formula, source, band gap [eV]
Te (at low temperature), measured, 0.3
CuInSe2, measured, 1.1
Se (crystalline), measured, 1.8
K4(H2O)4GeTe4, measured, 1.6
BiOCl, measured, 3.2
"GaAs (F-43m, zincblende, 77 K)", measured, 1.5
PbO (indirect), measured, 2.0
Sm2S3 (orthorhombic), measured, 1.7
"Cs2AgBiBr6 (cubic double perovskite, indirect)", measured, 2.2
"CdSe (P63mc, wurtzite, direct, average over polarisations, 77 K)", measured, 1.8
Na2Hg3Sn2Se8 (tetragonal), measured, 1.9
"SiC (F-43m, 3C, 300 K)", measured, 2.4
Pu3S4, measured, 0.5
BiOBr, measured, 2.9
CuAlSe2, measured, 2.6
"ZnO (direct, 0 K)", measured, 3.4
"Si0.22Ge0.78 (indirect, unstrained, 0 K)", measured, 0.9
"Li2CuMo2O8 (powder, n-type)", measured, 1.5
Ga0.49In0.51P, measured, 1.9
"Cu2O (direct, approximate, 298 K)", measured, 2.1
"InSb (F-43m, zinc blende, direct)", measured, 0.2
K2Nd2Ti3O10 (powder), measured, 3.5
"InBi0.04Sb0.96 (film, extrapolated to 0 K from Hall data above 275 K, epilayer on GaAs, intrinsic carrier activation, 0 K)", measured, 0.2
"ZnSnAs2 (I-42d, chalcopyrite, 300 K)", measured, 0.7
"WO3 (powder, monoclinic, sheet-like crystals with predominant {002} facets)", measured, 2.8
Cu2O (298 K), measured, 2.1
"In0.52Al0.48As (low temperature, near 0 K)", measured, 1.5
ZnS (cubic), measured, 3.7
Al0.48In0.52As, measured, 1.5
InAs0.4Sb0.6 (300 K), measured, 0.1
"Ga2O3 (C2/m, β, approximate)", measured, 4.8
Ba6In2Ge2Te15 (monoclinic), measured, 0.9